composition & method & superconducting temperature [K] \\
\hline
Zr3Pb (Pm-3n, A15) & experiment & 0.8 \\
Rh0.53Se0.47 (Pa-3, C2) & experiment & 6 \\
GaV3 (highest measured value) & experiment & 15 \\
TaRuSi (TiFeSi type, oI36) & experiment & 3.1 \\
Hg0.8Tl0.2Ba2Ca2Cu3O8 (ceramic, zero resistance, as-synthesized) & experiment & 125 \\
Ti66Nb28Cr6 (polycrystal, annealed 1000 C, cold rolled 50%) & experiment & 7.5 \\
NdMo6S8 (Chevrel) & experiment & 3.5 \\
CaAlSi (6-fold stacked AlB2-like superstructure) & experiment & 8 \\
K3C60 & experiment & 20 \\
Mo80N20 (amorphous, film) & experiment & 8.3 \\
Ca0.77La0.23FeAsH & experiment & 47 \\
Hg0.75Re0.25Sr2Ca2Cu3O8 (Hg-1223 type, orthorhombic, as-prepared, O8+delta) & experiment & 107 \\
Zn (hcp) & experiment & 0.85 \\
NdO0.89F0.11FeAs & experiment & 50 \\
Bi2.1Sr1.9Ca0.9Cu2O8 (onset, as-grown) & experiment & 88 \\
Tb1.2Mo6S8 & experiment & 2 \\
BiZr3 (Pm-3n, Cr3Si type) & experiment & 2.9 \\
Bi2Sr2CuO6 (oxygen content 6+y) & experiment & 10 \\
Y2Ba4Cu7O15 (Cmmm, approximate maximum value) & experiment & 93 \\
Sr0.88Pr0.12CuO2 (P4/mmm, infinite layer, optimum doping) & experiment & 43 \\
Tl2Ba2CaCu2O8 (Tl-2212, annealed in O2) & experiment & 106 \\
NbBe2 (Fd-3m, C-15) & experiment & 2.1 \\
La3Tl & experiment & 8.9 \\
YBa0.8Sr1.2Cu3O7 (nominal O7) & experiment & 80 \\
Co0.5Rh0.5Si2 & experiment & 2.5 \\
Nb3Ge (Pm-3n, film, A15, heavily damaged by 2 MeV 4He irradiation to saturation) & experiment & 3.5 \\
TaC & experiment & 9.4 \\
Ti0.88Fe0.12 (β, quenched from 1000 C) & experiment & 3 \\
YBa2Cu3O7 (Y123, approximate value) & experiment & 92 \\
Ti0.985Fe0.015 (α^m (martensite), as-cast) & experiment & 2.8 \\
Bi0.5PtSb0.5 (P63/mmc, NiAs type) & experiment & 1.5 \\
B2LuRu & experiment & 10 \\